[measured] MnP: Néel temperature = 50 K
[measured] Dy (hexagonal, onset of helical antiferromagnetic order): Néel temperature = 176 K
[measured] DyCrO3 (Pnma, Cr sublattice): Néel temperature = 146 K
[measured] BiFeO3 (perovskite, G-type with cycloidal modulation): Néel temperature = 643 K
[measured] HoMn0.8Cr0.2O3 (Pnma, orthorhombic GdFeO3 type, upper of two Néel temperatures (Mn/Cr and Ho moments order separately)): Néel temperature = 95 K
[measured] TbHg (Pm-3m, CsCl type): Néel temperature = 80 K
[measured] MnS (fcc magnetic-ion lattice): Néel temperature = 160 K
[measured] La2CuO4.01 (polycrystal, approximate; oxygen-poor phase within miscibility gap, oxygen content approximate): Néel temperature = 250 K
[measured] WV2O6 (trirutile): Néel temperature = 117 K
[measured] YBa2Cu3O6: Néel temperature = 415 K
[measured] U(Co0.75Ni0.25)2Ge2 (P4/nmm, CaBe2Ge2 type): Néel temperature = 19 K
[measured] NdRh2Zn20 (Fd-3m, polycrystal, CeCr2Al20 type): Néel temperature = 0.94 K
[measured] UIr4Al15 (approximate): Néel temperature = 20 K
[measured] Mn1.04Pt0.96: Néel temperature = 883 K
[measured] KFeF4: Néel temperature = 137 K
[measured] CsCoCl3(H2O)2: Néel temperature = 3.3 K
[measured] Cr0.951Fe0.049: Néel temperature = 245 K
[measured] SrFeO3 (Pm-3m, cubic perovskite): Néel temperature = 134 K
[measured] Cr3Se4 (monoclinic, distorted NiAs type): Néel temperature = 80 K
[measured] CrAs (Pnma): Néel temperature = 280 K
[measured] FeOOH (α): Néel temperature = 367 K
[measured] La2Fe2S5 (Cmc21, orthorhombic): Néel temperature = 88 K
[measured] USb: Néel temperature = 246 K
[measured] Fe2TiO4 (spinel): Néel temperature = 120 K
[measured] KCoF3 (Pm-3m, polycrystal, cubic perovskite): Néel temperature = 114 K
[measured] CeTiO3 (ceramic): Néel temperature = 124 K
[measured] CeAgSn: Néel temperature = 5.5 K
[measured] Mn3.18Pt0.82: Néel temperature = 510 K
[measured] Fe2TeO6 (P42/mnm, trirutile): Néel temperature = 201 K
[measured] TbAs: Néel temperature = 12 K
[measured] TbH2.18 (upper of two magnetic ordering temperatures): Néel temperature = 42 K
[measured] UGeS: Néel temperature = 88 K